Reported measurements

Researchers measured Gd3Ga5O12 (garnet, 293 K) and found that its elastic constant C11 is 287.03 GPa.

When Ag2Al (hcp) is measured, the elastic constant C11 is 141.5 GPa.

When GaAs (77.4 K) is measured, the elastic constant C11 is 122.1 GPa.

Researchers measured PbTe (303.2 K) and found that its elastic constant C11 is 107.95 GPa.

Researchers measured LiF (295 K) and found that its elastic constant C11 is 113.6 GPa.

Researchers measured Be3Al2Si6O18 (beryl, sea green beryl, 298 K) and found that its elastic constant C11 is 297.1 GPa.

When CaAl2Si2O8 (anorthite, 298 K) is measured, the elastic constant C11 is 124 GPa.

Researchers measured Cu0.9Al0.1 and found that its elastic constant C11 is 159.5 GPa.